Reported measurements

- SiO2 (alpha-cristobalite, 298 K): formation enthalpy (measured) -906.9 kJ/mol
- Fe3W2: formation enthalpy (measured) -31.4 kJ/mol
- Co(NH3)5Cl3: formation enthalpy (measured) -1064.8 kJ/mol
- Ca2SiO4 (beta): formation enthalpy (measured) -2307.5 kJ/mol
- ErCl3 (298 K): formation enthalpy (measured) -959.2 kJ/mol
- CrN (298 K): formation enthalpy (measured) -117.88 kJ/mol
- S (monoclinic, relative to rhombic sulfur, 298 K): formation enthalpy (measured) 0.3 kJ/mol
- AlPO4 (α, berlinite, 298.15 K): formation enthalpy (measured) -1733.8 kJ/mol
- NH4ClO4 (Pnma, orthorhombic, H0_2, 298 K): formation enthalpy (measured) -295.8 kJ/mol
- GeO2 (cII (low-temperature form), 298.15 K): formation enthalpy (measured) -580.2 kJ/mol
- FeBr3 (hexagonal): formation enthalpy (measured) -267 kJ/mol
- Rb2SeO4 (orthorhombic, 298 K): formation enthalpy (measured) -1124 kJ/mol
- UO4(H2O)2 (298.15 K): formation enthalpy (measured) -1825 kJ/mol
- FeO (298 K): formation enthalpy (measured) -266.7 kJ/mol
- Sn (grey (II), 298 K): formation enthalpy (measured) -2.09 kJ/mol
- Na2OsCl6: formation enthalpy (measured) -1237.6 kJ/mol
- FeCl3 (298.15 K): formation enthalpy (measured) -399.49 kJ/mol
- TaC (Fm-3m, B1 (rock salt), 298 K): formation enthalpy (measured) -146.5 kJ/mol
- Cu2O (298 K): formation enthalpy (measured) -170 kJ/mol
- SiO2 (alpha-quartz, 298 K): formation enthalpy (measured) -914.2 kJ/mol
- LiH (cubic, 298 K): formation enthalpy (measured) -90.4 kJ/mol
- Ti2O3: formation enthalpy (measured) -1516.5 kJ/mol
- CoF2 (P42/mnm, rutile): formation enthalpy (measured) -665.3 kJ/mol
- ThS2 (Pnma, 298.15 K): formation enthalpy (measured) -626 kJ/mol
- AgSnSe2 (cubic, saturated solid solution based on AgSnSe2, extrapolated from 483-583 K, 298 K): formation enthalpy (measured) -124.9 kJ/mol
- MgGa (referred to solid Mg and solid Ga): formation enthalpy (measured) -26 kJ/mol
- NH4Cl (solid, 298 K): formation enthalpy (measured) -314 kJ/mol
- Ca2Al2(OH)10(H2O)2.5 (AFm, 298 K): formation enthalpy (measured) -5277.5 kJ/mol
- Ag2Te (monoclinic, 298 K): formation enthalpy (measured) -36 kJ/mol
- ZnSO4(H2O)6 (C2/c, 298 K): formation enthalpy (measured) -2779 kJ/mol
- CuN3: formation enthalpy (measured) 281.2 kJ/mol
- ZnI2 (298 K): formation enthalpy (measured) -209.3 kJ/mol